Reported measurements

## UB2 (298 K)
Measured results
standard entropy: 55.5 J/(mol K)

## Ce3S4 (298 K)
Measured results
standard entropy: 255.3 J/(mol K)

## Y (hexagonal)
Measured results
standard entropy: 44 J/(mol K)

## PbCO3 (cerussite, 298.15 K)
Measured results
standard entropy: 130.96 J/(mol K)

## TlBr (cubic, 298 K)
Measured results
standard entropy: 123 J/(mol K)

## GdI3 (hexagonal, 298 K)
Measured results
standard entropy: 226.4 J/(mol K)

## NiBr2 (298.15 K)
Measured results
standard entropy: 122.4 J/(mol K)

## Fe2SiO4 (298 K)
Measured results
standard entropy: 148.1 J/(mol K)

## Ti (298 K)
Measured results
standard entropy: 30.6 J/(mol K)

## Fe3O4 (cubic)
Measured results
standard entropy: 146 J/(mol K)

## GeSe2 (298 K)
Measured results
standard entropy: 112.5 J/(mol K)

## CePO4 (monoclinic)
Measured results
standard entropy: 115 J/(mol K)